Values from experiment

As (293 K) was studied experimentally, and its resistivity equals 28.83 μΩ cm.
Y0.88Ca0.12Ba2Cu3O6.785 (along c, 250 K) was studied experimentally, and its resistivity equals 6340 μΩ cm.
As measured, Pb (printed as conductivity, 273 K) is found to have a resistivity of 19 μΩ cm.
As measured, Ni0.444Fe0.311Co0.245 (Perminvar, nominal 45Ni-30Fe-25Co taken as wt%) is found to have a resistivity of 19 μΩ cm.
As measured, Pt (polycrystal, 99.999% pure wire, 273 K) is found to have a resistivity of 9.81 μΩ cm.
As measured, TiN (film, sputtered, -60 V bias, 2.7 GPa compressive stress) is found to have a resistivity of 45 μΩ cm.
Y (along c) was studied experimentally, and its resistivity equals 34.6 μΩ cm.
As measured, Ni (pure, 293 K) is found to have a resistivity of 6.93 μΩ cm.